Measured properties

| formula | linear thermal expansion coefficient [10⁻⁶/K], experimental |
|---|---|
| Fe (100 K) | 5.7 |
| Y2BaCuO5 | 12.4 |
| CuGe2P3 (F-43m, E1, F-43m) | 8.21 |
| CrB (1300 to 2300 K) | 12.6 |
| Cu (Fm-3m, fcc, 1000 K) | 22.4 |
| Ag (288 to 373 K) | 18.8 |
| TiAl3 (293 to 1143 K) | 10.65 |
| Y2O3 (Ia-3) | 6.1 |
| TiO2 (tetragonal, average over crystal axes) | 8.55 |
| LaGaO3 (orthorhombic) | 9 |
| (ZrO2)0.97(Y2O3)0.03 (P42/nmc, polycrystal, tetragonal, 298 to 1073 K) | 10.6 |
| Fe (1673 K) | 16.5 |
| Gd2O3 (293 to 1273 K) | 10.5 |
| SiO2 (polycrystal, tridymite, mean over range, devitrified quartz glass with small alkali additions, 673 to 1473 K) | 1.1 |
| MnAl2O4 (298 to 1273 K) | 7.18 |
| KCl (1000 K) | 62.1 |
| Te (in the basal plane, 200 K) | 28 |
| AlN (P63mc, wurtzite, along c) | 2.7 |
| TiO | 9 |
| MgTi2O5 (along b) | 10.8 |
| Cu (1200 K) | 24.2 |
| In2Se3 (α, along c, 290 to 470 K) | 11.5 |
| Pb (cast, 103 K) | 24 |
| Ca (mean, mostly over 0-100 C) | 22 |